Experimental results

GdFeO3 (Pnma, orthorhombic perovskite) by measurement -> density 7.52 g/cm³
Al2SiO5 (Pnma, sillimanite, calculated from unit cell) by measurement -> density 3.24 g/cm³
SiO2 (P6222, high quartz, given as specific gravity) by measurement -> density 2.53 g/cm³
ZnBr2 (I41/acd) by measurement -> density 4.219 g/cm³
NbB (δ, orthorhombic, theoretical density) by measurement -> density 7.57 g/cm³
Nd3Fe0.5SnS7 (hexagonal, calculated from lattice parameters) by measurement -> density 5.095 g/cm³
ZnO (bulk) by measurement -> density 5.665 g/cm³
Ti0.9064Cr0.0936 (β, brine quenched) by measurement -> density 4.725 g/cm³
Co2C by measurement -> density 7.67 g/cm³
Zr (commercial purity, from specific gravity) by measurement -> density 6.5 g/cm³
Cs2S5 (P212121, orthorhombic) by measurement -> density 3.15 g/cm³
Fe2SiO4 (Pnma, fayalite, 300 K) by measurement -> density 4.377 g/cm³
Ni by measurement -> density 8.8 g/cm³
Al2O3 (trigonal (ruby, sapphire)) by measurement -> density 3.99 g/cm³
FeO(OH) (Pnma, α (goethite), X-ray density, 298 K) by measurement -> density 4.269 g/cm³
Si (polycrystal, polysilicon) by measurement -> density 2.3 g/cm³